Experimental results

As measured, AlN (hexagonal) is found to have a formation enthalpy of -78 kcal/mol.

As measured, PBr5 (298 K) is found to have a formation enthalpy of -55 kcal/mol.

SbBr3 (298 K) was studied experimentally, and its formation enthalpy equals -60 kcal/mol.

As measured, AlSb (298 K) is found to have a formation enthalpy of -12 kcal/mol.

As measured, RbF (Fm-3m, rock salt) is found to have a formation enthalpy of -131 kcal/mol.

InI (298 K) was studied experimentally, and its formation enthalpy equals -28 kcal/mol.

Ca(ClO4)2 (298 K) was studied experimentally, and its formation enthalpy equals -176 kcal/mol.

RuSe2 (298 K) was studied experimentally, and its formation enthalpy equals -39 kcal/mol.

Ba2SiO4 was studied experimentally, and its formation enthalpy equals -545 kcal/mol.

As measured, (UO2)3(PO4)2 (298 K) is found to have a formation enthalpy of -1310 kcal/mol.

PbCrO4 was studied experimentally, and its formation enthalpy equals -218 kcal/mol.

As measured, YAs (Fm-3m, NaCl structure) is found to have a formation enthalpy of -77 kcal/mol.

As measured, IBr (from solid iodine and liquid bromine) is found to have a formation enthalpy of -2.5 kcal/mol.

As measured, Ni3P (298 K) is found to have a formation enthalpy of -48 kcal/mol.

MnI2 (298 K) was studied experimentally, and its formation enthalpy equals -58 kcal/mol.

K4Fe(CN)6 (298 K) was studied experimentally, and its formation enthalpy equals -132 kcal/mol.

AlN (298.15 K) was studied experimentally, and its formation enthalpy equals -76 kcal/mol.

As measured, Na2SiO3(H2O)9 (298 K) is found to have a formation enthalpy of -1010 kcal/mol.

PbTe (altaite) was studied experimentally, and its formation enthalpy equals -17 kcal/mol.

As measured, KAlSi3O8 (high sanidine, 298 K) is found to have a formation enthalpy of -944 kcal/mol.

As measured, ScBr3 (298 K) is found to have a formation enthalpy of -179 kcal/mol.

As measured, MgB4 (298 K) is found to have a formation enthalpy of -25 kcal/mol.

PbSe (298 K) was studied experimentally, and its formation enthalpy equals -25 kcal/mol.

As measured, Sr3P2 (298 K) is found to have a formation enthalpy of -160 kcal/mol.